Laboratory data

MgO was studied experimentally, and its bulk modulus equals 154 GPa.